compound	unit cell (measured)
YBa2Cu3O6.97 (powder, orthorhombic)	a = 3.817 Å, b = 3.884 Å, c = 11.67 Å
Be (P63/mmc, hcp)	a = 2.268 Å, c = 3.594 Å
KFe4Sb12 (Im-3, filled skutterudite)	a = 9.199 Å
TiO2 (tetragonal)	c = 2.959 Å
Co (P63/mmc, hcp, 568 K)	a = 2.527 Å
Cd3SiO5 (P4/nmm)	a = 6.835 Å, c = 4.954 Å
Au62.3Sn23.1Gd14.6 (1/1 approximant, Tsai-type)	a = 14.97 Å
Cu3ScSe3 (trigonal, Cu2Gd2/3Se2 type)	a = 3.898 Å, c = 6.267 Å
Al3Si3N5O3 (β)	c = 2.982 Å
CaMg2Sb2 (P-3m1, Al2CaSi2 type)	a = 4.66 Å, c = 7.58 Å
IrSi3 (hexagonal)	c = 6.61 Å
Hf2Be17 (R-3m, Th2Zn17 type)	a = 7.499 Å